Laboratory data

compound	diffusion prefactor D0 (lab-measured) [cm²/s]
Ag0.4285Mg0.5715 (polycrystal, for Ag, 773 to 873 K)	0.051
Fe (Im-3m, α, bcc, for Fe)	118
Sn (for Cd, in the basal plane, 463 to 498 K)	120
Fe (Im-3m, α, for H)	0.002
Ge (for Cu, 873 to 1023 K)	0.04
Fe (Im-3m, α (bcc), for C)	0.02
MgO (Fm-3m, rock-salt, extrinsic, for O)	2.5e-06
Ca5(PO4)3F (fluorapatite, low-temperature term of two-term fit, for Ca, along c, 1000 to 1800 K)	0.0036
Se (for Se, along c, 415 to 488 K)	0.2
Ti (polycrystal, β, first (high-Q) term of two-exponential fit, for V, 1173 to 1813 K)	3.4
U (polycrystal, γ, for U, 1073 to 1323 K)	0.0012
Nb0.03U0.97 (γ, intrinsic diffusion coefficient of Nb, for Nb, 966 to 1298 K)	0.0071
Cu (dilute, for Ti)	0.69
PbTe (for Sb, 523 to 773 K)	0.049
U0.98Mo0.02 (γ, chemical interdiffusion, for Mo, 1123 to 1323 K)	2.2
Ni (starting concentration 20.8 at% Mo, for Mo, 1393 to 1563 K)	0.013
Fe0.68Ni0.32 (intrinsic (partial) diffusion coefficient, 31-33 at.% Ni, for Ni, 1403 to 1629 K)	1.6
Ge (effective diffusivity, for Au)	0.011
Fe0.979Cr0.021 (for Cr, 1073 to 1673 K)	3.2
Cr0.197Ni0.803 (polycrystal, for Ni, 1223 to 1523 K)	0.0063
Co (for Mn, 1133 to 1378 K)	0.032
Pd0.97Ni0.03 (for T)	0.0061
Pt (polycrystal, for Co, 1023 to 1323 K)	20
Rh0.7W0.3 (interdiffusion, for Rh, 1573 to 2073 K)	3.1e-06
U (polycrystal, γ, for Ni, 1060 to 1312 K)	0.00054
Pd0.36Au0.42Ag0.22 (partial (direct) coefficient in ternary alloy, Ag as dependent component, for Pd, 898 to 1393 K)	0.0018
FeO (Fm-3m, polycrystal, wüstite, for Fe, 970 to 1270 K)	0.12
Nb0.1U0.9 (polycrystal, for U, 1223 to 1323 K)	3.5e-06
Ti0.794Mn0.206 (for Ti, 1073 to 1773 K)	0.26
Ag (polycrystal, for Pb, 973 to 1073 K)	0.39
Al2O3 (lattice diffusion, for Cr)	0.0026
Si (neutral vacancy term, for As)	0.066